compound & method & unit cell \\
\hline
La3Ni0.5SnS7 (hexagonal) & experiment & a = 10.249 Å, c = 6.045 Å \\
Lu3Pd4Ge4 (Gd3Cu4Ge4 type, 298 K) & experiment & a = 4.137 Å, b = 6.919 Å, c = 13.823 Å \\